Li₂BaGeSe₄ is known to have a band gap of around 2.4 eV. Cu₃SbSe₄ is a narrow-gap material whose band gap is 0.31 eV.